{"formula": "Co ((0001) face, top site, coverage below 0.3 ML, approximate, for CO)", "source": "measured", "heat of adsorption [eV]": 1.2}
{"formula": "Fe (zero coverage, for CO2)", "source": "measured", "heat of adsorption [eV]": 2.6}
{"formula": "Fe ((110) face, binding energy relative to free H atom, for H)", "source": "measured", "heat of adsorption [eV]": 2.8}
{"formula": "W (for W)", "source": "measured", "heat of adsorption [eV]": 5.8}
{"formula": "W ((112) face, single adatom binding energy, derived from desorption field relative to W adatom, for Os)", "source": "measured", "heat of adsorption [eV]": 6.9}
{"formula": "Ni (binding energy per adsorbed atom, for H)", "source": "measured", "heat of adsorption [eV]": 2.8}
{"formula": "Ni (film, surface cleanliness not verified spectroscopically, for C2H2)", "source": "measured", "heat of adsorption [eV]": 2.9}
{"formula": "Pd (for H2)", "source": "measured", "heat of adsorption [eV]": 0.9}
{"formula": "Ni ((100) face, extrapolated to zero coverage, for Na)", "source": "measured", "heat of adsorption [eV]": 2.5}
{"formula": "W ((100) face, single adatom binding energy, derived from desorption field relative to W adatom, for Rh)", "source": "measured", "heat of adsorption [eV]": 6.9}
{"formula": "Ni (fcc, per H atom, relative to free H atom, for H)", "source": "measured", "heat of adsorption [eV]": 2.7}
{"formula": "W (extrapolated to zero coverage, per Cs atom, tungsten filament, for Cs)", "source": "measured", "heat of adsorption [eV]": 2.8}
{"formula": "W ((110) face, assuming monolayer capacity N1 = 7.2e14, for Kr)", "source": "measured", "heat of adsorption [eV]": 0.32}
{"formula": "W ((110) face, low coverage, for K)", "source": "measured", "heat of adsorption [eV]": 2.8}
{"formula": "NaCl (desorption activation energy, for Al)", "source": "measured", "heat of adsorption [eV]": 0.6}